Laboratory data

Task: give the experimental result for GaAs (film, n-type, vapor phase epitaxial, 3.14e15 cm-3 carriers at 300 K, Hall, 77 K).
Answer: electron mobility 33800 cm²/(V s)

Task: give the experimental result for LiTiS2 (Hall).
Answer: electron mobility 0.35 cm²/(V s)